Experimental results

## La1.85Ba0.15CuO4 (powder, orthorhombic, Cmca setting, 10 K)
Measured results
unit cell: a = 5.343 Å, b = 13.25 Å, c = 5.348 Å

## Na5CrF2(PO4)2 (P3)
Measured results
unit cell: a = 10.576 Å, c = 6.669 Å